Reported measurements

[lab-measured] ZnCl2: heat of fusion = 10.9 kJ/mol
[lab-measured] H2O (ice, 273.15 K): heat of fusion = 6.01 kJ/mol
[lab-measured] NaCl (Fm-3m, B1): heat of fusion = 28.2 kJ/mol
[lab-measured] Li: heat of fusion = 2.94 kJ/mol
[lab-measured] MgO (cubic): heat of fusion = 77.4 kJ/mol
[lab-measured] Li2TiO3: heat of fusion = 110 kJ/mol
[lab-measured] In: heat of fusion = 3.28 kJ/mol
[lab-measured] Zn: heat of fusion = 7.32 kJ/mol